| formula | bond length [Å], measured |
|---|---|
| (ClS)2N(MoCl5(NSCl)) (P21/c, in cation, S(2)-Cl(7), for S-Cl) | 1.985 |
| Eu2O3 (Ia-3, bixbyite, for Eu-O) | 2.329 |
| S (β-S8, for S-S) | 2.045 |
| ErOCl (P4/nmm, PbFCl type, for Er-O) | 2.239 |
| HfTe5 (Cmcm, HfTe5 type, orthorhombic, Hf to four Te(II), for Hf-Te) | 2.94 |
| (NH4)2Cd(SO4)2(H2O)6 (Cd to water oxygen, two shorter bonds of octahedron, for Cd-O) | 2.24 |
| Er2Si2O7 (P21/c, monoclinic, P21/b, average over 6-coordinate Er site, for Er-O) | 2.26 |
| NiO (for Ni-O) | 2.084 |
| Y2(Pt(CN)4)3(H2O)21 (Pbcn, intra-chain Pt-Pt stacking distance, for Pt-Pt) | 3.18 |
| Y2O3 (Ia-3, cubic C-type (bixbyite), shortest bond at the C2 yttrium site, for Y-O) | 2.249 |
| Cs (Im-3m, bcc, for Cs-Cs, 100 K) | 5.25 |
| Au3LiNa2 (P63/mmc, ordered MgZn2 type, for Li-Na) | 3.248 |
| La2CuO4 (orthorhombic, short in-plane bonds of elongated octahedron, for Cu-O, in the basal plane, 298 K) | 1.89 |
| Na2S (for Na-S) | 2.82 |
| Ba4C60 (Immm, orthorhombic, shortest Ba(2)-C contact, for Ba-C, 298 K) | 2.99 |
| PrNiO3 (Pnma, powder, orthorhombic perovskite, for Ni-O) | 1.94 |